NaBF4 (orthorhombic, 298 K) by measurement -> standard entropy 145.3 J/(mol K)
Be3N2 (298 K) by measurement -> standard entropy 34 J/(mol K)
MoO3 (MoO3 type, 298 K) by measurement -> standard entropy 77.8 J/(mol K)
SrO (298 K) by measurement -> standard entropy 55.52 J/(mol K)
CaCO3 (calcite, 298 K) by measurement -> standard entropy 92.88 J/(mol K)
CaWO4 (tetragonal, 298 K) by measurement -> standard entropy 126.3 J/(mol K)
Mn3(PO4)2 (298 K) by measurement -> standard entropy 300 J/(mol K)
CdS (hexagonal, 298 K) by measurement -> standard entropy 69 J/(mol K)
NbCl3 (298 K) by measurement -> standard entropy 147.28 J/(mol K)
Sb2Te3 (298.15 K) by measurement -> standard entropy 246.4 J/(mol K)
UN (298.15 K) by measurement -> standard entropy 62.43 J/(mol K)
CrCl3 (298 K) by measurement -> standard entropy 123 J/(mol K)
BaO (cubic, 298 K) by measurement -> standard entropy 72.1 J/(mol K)
Hg3(AsO4)2 (298 K) by measurement -> standard entropy 323.47 J/(mol K)
BeCl2 (β, 298 K) by measurement -> standard entropy 75.8 J/(mol K)
Cr2O3 (trigonal) by measurement -> standard entropy 81 J/(mol K)
VO (Fm-3m, B1, 298 K) by measurement -> standard entropy 38.9 J/(mol K)
RbBrO3 (hexagonal, 298 K) by measurement -> standard entropy 159 J/(mol K)
Na2Si2O5 (298 K) by measurement -> standard entropy 164.1 J/(mol K)
BiNa (298 K) by measurement -> standard entropy 109.6 J/(mol K)
ZnSb (298 K) by measurement -> standard entropy 89.7 J/(mol K)
Cr3B4 (orthorhombic, 298 K) by measurement -> standard entropy 91.8 J/(mol K)
TeI (α, 298 K) by measurement -> standard entropy 108.77 J/(mol K)
Cu9BiSe6 (298 K) by measurement -> standard entropy 659 J/(mol K)
Gd2W2O9 (298 K) by measurement -> standard entropy 361 J/(mol K)
Fe3O4 (Fd-3m, magnetite, 298.15 K) by measurement -> standard entropy 145.27 J/(mol K)
UO2(AsO3)2 (298.15 K) by measurement -> standard entropy 231 J/(mol K)
PbSO4 (Pnma, anglesite, 298 K) by measurement -> standard entropy 147.2 J/(mol K)
NiF2 (298 K) by measurement -> standard entropy 73.6 J/(mol K)
TiBr2 (298 K) by measurement -> standard entropy 119.7 J/(mol K)
Ba (298.15 K) by measurement -> standard entropy 62.4 J/(mol K)
BaCO3 (SOL-A, 298.15 K) by measurement -> standard entropy 112.13 J/(mol K)